Measured properties

When CeCo4B4 (P42/nmc, CeCo4B4 type, shortest metal-metal distance, for Co-Co) is measured, the bond length is 2.5 Å. When Al4.8Si1.2O9.6 (Pbam, 2/1-mullite, octahedral Al1-O2, 2 bonds, average structure, for Al-O) is measured, the bond length is 1.9366 Å. Researchers measured KSn2(PO4)3 (R-3, NASICON type, K2 site, shortest, for K-O, 298 K) and found that its bond length is 2.84 Å. Researchers measured OsAl2 (I4/mmm, MoSi2 type, for Os-Al) and found that its bond length is 2.59 Å.